[lab-measured] La(Mn0.5Ir0.5)O3 (Fm-3m, (NH4)3FeF6 type): unit cell = a = 7.86 Å
[lab-measured] CaCO3 (vaterite, proposed monoclinic cell, C2/c): unit cell = a = 12.41 Å, b = 7.14 Å, c = 9.41 Å
[lab-measured] Co (P63/mmc, α (hcp), 293 K): unit cell = a = 2.51 Å, c = 4.07 Å
[lab-measured] CuInSnSe4 (tetragonal): unit cell = a = 5.67 Å
[lab-measured] Ba2CaOsO6 (Fm-3m, double perovskite): unit cell = a = 8.32 Å
[lab-measured] BiSeI (orthorhombic, Pnam setting): unit cell = a = 8.7 Å, b = 10.5 Å
[lab-measured] Ni3.39Sn4: unit cell = a = 12.37 Å, b = 4.07 Å, c = 5.21 Å
[lab-measured] PtS2 (P-3m1, powder, Cd(OH)2 type, 293 K): unit cell = a = 3.54 Å, c = 5.04 Å
[lab-measured] CsZnF3 (P63/mmc, 6L hexagonal perovskite, metastable high-pressure form): unit cell = a = 6.09 Å, c = 14.67 Å
[lab-measured] Ga2S3 (F-43m, γ, disordered-vacancy zincblende type): unit cell = a = 5.17 Å
[lab-measured] MnCe4S7 (Ce6Al3.33S14 type): unit cell = a = 10.22 Å, c = 5.66 Å
[lab-measured] ZnSnAs2 (F-43m, sphalerite, disordered cations): unit cell = a = 5.85 Å
[lab-measured] LaIrSi3: unit cell = a = 4.28 Å, c = 9.84 Å
[lab-measured] Be3Al2Si6O18 (beryl): unit cell = a = 9.21 Å, c = 9.17 Å
[lab-measured] Se(SCN)2 (orthorhombic): unit cell = a = 9.87 Å, b = 13.03 Å, c = 4.44 Å
[lab-measured] SnSb (Fm-3m, NaCl type): unit cell = a = 6.13 Å